{"formula": "CoAl2O4 (Fd-3m, spinel)", "source": "lab-measured", "density [g/cm³]": 4.5}
{"formula": "NdMg1.5(NO3)6(H2O)12 (298 K)", "source": "lab-measured", "density [g/cm³]": 2.02}
{"formula": "Gd2SiO5 (P21/c, monoclinic P)", "source": "lab-measured", "density [g/cm³]": 6.71}
{"formula": "Ni50Mn26.25Ga23.75", "source": "lab-measured", "density [g/cm³]": 8.13}
{"formula": "SnP (I4mm, powder, GeP type, tetragonal, high-pressure phase quenched to ambient)", "source": "lab-measured", "density [g/cm³]": 5.68}
{"formula": "CaAl4O7 (C2/c, monoclinic)", "source": "lab-measured", "density [g/cm³]": 2.92}
{"formula": "SbF3 (298 K)", "source": "lab-measured", "density [g/cm³]": 4.385}
{"formula": "Fe2O3(SO3)4(H2O)9 (rhomboclase)", "source": "lab-measured", "density [g/cm³]": 2.2}